GaSb (F-43m, zincblende, for Cd) | experimental | activation energy of diffusion 0.72 eV
GaSb (for Ga, 931 to 973 K) | experimental | activation energy of diffusion 3.14 eV
Fe (for Au, 1055 to 1174 K) | experimental | activation energy of diffusion 2.71 eV
Li2SO4 (fcc, for Rb) | experimental | activation energy of diffusion 0.075 eV
Ge (self-diffusion, for Ge) | experimental | activation energy of diffusion 3.1 eV
KCl (for I, 865 to 1009 K) | experimental | activation energy of diffusion 2.29 eV
Si (intrinsic doping conditions, for B) | experimental | activation energy of diffusion 3.46 eV
CdS (for Cu, 773 to 973 K) | experimental | activation energy of diffusion 0.58 eV
CoCr2O4 (spinel, for Cr) | experimental | activation energy of diffusion 3.69 eV
U (α, for H, 723 to 923 K) | experimental | activation energy of diffusion 0.28 eV
Cu2O (constant oxygen pressure 135 torr, includes defect formation enthalpy, for O) | experimental | activation energy of diffusion 1.7 eV
SiO2 (amorphous, film, phosphosilicate glass source, N2, for P) | experimental | activation energy of diffusion 4.03 eV